| composition | refractive index, experimental |
|---|---|
| TiO2 (Pbca, brookite) | 2.6 |
| Ba2NaNb5O15 (middle principal value) | 2.3 |
| Pb3Zn3TeO6(PO4)2 (Cmmm, at 589 nm, kuksite, greatest principal value) | 2 |
| Zn(N(CN)2)2 (at 589 nm, greatest principal value) | 1.7 |
| Be3Al2Si6O18 (at 589 nm, beryl, aquamarine variety, average, along c) | 1.6 |
| MgCr2O4 (Fd-3m, at 589 nm, spinel) | 2 |
| PbSbO2Cl (at 671 nm, nadorite, middle principal value) | 2.4 |
| KAlSi2O6 (at 589 nm, leucite) | 1.5 |
| CsF (298 K) | 1.5 |
| BaCl2 (at 589 nm, monoclinic, greatest principal value, 298 K) | 1.7 |
| Sm(BrO3)3(H2O)9 (at 486 nm, hexagonal, in the basal plane) | 1.6 |
| BaTiO3 (at 2128.4 nm, tetragonal, melt-grown, along c, 298 K) | 2.3 |
| Be5Si2O7(OH)4 (at 589 nm, sphaerobertrandite, least principal value) | 1.6 |
| TeO2 (at 632.8 nm, tetragonal, along c, 293 K) | 2.4 |
| MnO(OH) (P21/c, at 671 nm, manganite, middle principal value) | 2.2 |
| CsGd(SO4)2(H2O)4 (P21/c, at 435 nm, middle principal value) | 1.6 |
| (ZrO2)0.85(Y2O3)0.15 (at 589.3 nm, cubic) | 2.1 |
| Ca6(CO3)1.58(Si2O7)0.21(OH)7Cl0.50(OH)0.08(H2O)0.42 (Pnma, at 589 nm, defernite, least principal value) | 1.5 |
| TiO2 (Pbca, at 589 nm, brookite, least principal value) | 2.6 |
| U6O17(H2O)10 (at 589 nm, ianthinite, greatest principal value) | 1.9 |
| Al2O3 (293 K) | 1.8 |
| MgF2 (polycrystal, at 2000 nm) | 1.4 |
| In0.44Sn0.03O0.53 (amorphous, film, at 422 nm, indium tin oxide, 200 nm thick, grown at room temperature in 10 mtorr oxygen) | 2.1 |
| KCl (face-centered cubic) | 1.5 |
| Al2O3 (at 366 nm, sapphire, in the basal plane) | 1.8 |
| PbF2 (at 707 nm, 291.65 K) | 1.8 |
| K2Ca(VO3)4(H2O)7 (at 589 nm, orthorhombic, greatest principal value) | 1.8 |
| Al6(BO3)5F3 (at 589 nm, jeremejevite, birefringent, single value) | 1.6 |
| Bi2TeO5 (Aem2, at 589 nm, smirnite, middle principal value) | 2.4 |
| Pt(NH3)2Cl2(OOH)2 (greatest principal value) | 1.8 |
| Si (amorphous, at 206.6 nm, sensitive to preparation and hydrogen content) | 1.1 |
| NaNO3 (at 589 nm, soda nitre, in the basal plane, 293 K) | 1.6 |